Laboratory data

Task: give the experimental result for KAlSi3O8 (at 589 nm, microcline, anisotropic crystal).
Answer: refractive index 1.5

Task: give the experimental result for ZnSe (polycrystal, infrared, near transmission peak).
Answer: refractive index 2.4

Q: What refractive index has been measured for PbSO4 (at 589 nm, anglesite, least principal value, 293 K)?
A: 1.9.

Task: give the experimental result for Au ((110) face, at 124 nm, electropolished).
Answer: refractive index 1.4

Q: What refractive index has been measured for ZnSiP2 (I-42d, at 900 nm, in the basal plane, 300 K)?
A: 3.1.

Q: What refractive index has been measured for TiO2 (P42/mnm, at 589 nm, rutile, in the basal plane)?
A: 2.6.

Task: give the experimental result for LiNbO3 (at 659 nm, along c).
Answer: refractive index 2.2

Q: What refractive index has been measured for MgTiO3 (at 589 nm, geikielite, greatest principal value)?
A: 2.3.